Values from experiment

When V (298 K) is measured, the unit cell is a = 3.024 Å. When Ca12(Co4B4)11 (polycrystal, Gd1+xFe4B4 type, CoB sublattice of incommensurate Ca1+xCo4B4) is measured, the unit cell is c = 3.861 Å. When Cu2FeSnSe4 (tetragonal) is measured, the unit cell is a = 5.704 Å. When CsMn2F6 (CsAgFeF6 type) is measured, the unit cell is a = 7.301 Å, b = 7.711 Å, c = 10.204 Å. Researchers measured NH4AlSi3O8(H2O)0.5 (buddingtonite) and found that its unit cell is a = 8.571 Å, b = 13.032 Å, c = 7.187 Å. When Al2Cu (tetragonal) is measured, the unit cell is a = 6.052 Å, c = 4.87 Å. Researchers measured CaAl2Si4O12(H2O)4 (laumontite) and found that its unit cell is a = 14.75 Å, b = 13.1 Å, c = 7.55 Å. When ZrTiAs (I4/mmm, La2Sb type) is measured, the unit cell is a = 3.793 Å, c = 14.802 Å. When LiOH (PbO type) is measured, the unit cell is a = 3.56 Å. When Zr (P63/mmc, hcp, 298 K) is measured, the unit cell is a = 3.23 Å, c = 5.14 Å. When (NH4)2Mn2(CrO4)3 (P213, langbeinite type) is measured, the unit cell is a = 10.547 Å. When RhBe (Pm-3m, B2) is measured, the unit cell is a = 2.74 Å. When Li3HfS3 (cell with a doubled relative to the MX3 parent) is measured, the unit cell is a = 12.1 Å. Researchers measured Cs2MnO4 and found that its unit cell is a = 8.36 Å, b = 11.052 Å, c = 6.247 Å. Researchers measured Cu2CdSiS4 (orthorhombic) and found that its unit cell is a = 7.598 Å, b = 6.486 Å, c = 6.258 Å. When RbSeH (B22) is measured, the unit cell is a = 5.39 Å, c = 10.46 Å.